Measured properties

GdTiO3 (perovskite, at low temperature; ferromagnetic below Curie temperature) by measurement -> magnetic order ferrimagnetic
Sc3In (itinerant, Sc-rich) by measurement -> magnetic order ferromagnetic
Pr0.5Sr0.5MnO3 (below about 135 K, ferromagnetic between 135 and 275 K) by measurement -> magnetic order antiferromagnetic
BaMnO3 (2H) by measurement -> magnetic order antiferromagnetic
CeC2 (I4/mmm, tetragonal) by measurement -> magnetic order antiferromagnetic
YbVO3 (Pnma, GdFeO3-type perovskite, G-type spin order of V) by measurement -> magnetic order antiferromagnetic
LaSr2Mn2O7 (A-type) by measurement -> magnetic order antiferromagnetic
FeS (P-62c, powder, troilite, moments parallel to c below 140 C) by measurement -> magnetic order antiferromagnetic
Pr5Co19B6 by measurement -> magnetic order ferromagnetic
NdCr2Al20 by measurement -> magnetic order ferromagnetic
Cr (bcc, sinusoidally modulated moments) by measurement -> magnetic order antiferromagnetic
MnF2 (P42/mnm, rutile, spins along c axis) by measurement -> magnetic order antiferromagnetic
YbCl3 by measurement -> magnetic order antiferromagnetic
CrF2 (rutile-type) by measurement -> magnetic order antiferromagnetic
CoCr2O4 (Fd-3m, spinel, spiral spin arrangement of Cr sublattice) by measurement -> magnetic order ferrimagnetic
Mn1.45Sn (P63/mmc, Ni2In type) by measurement -> magnetic order ferrimagnetic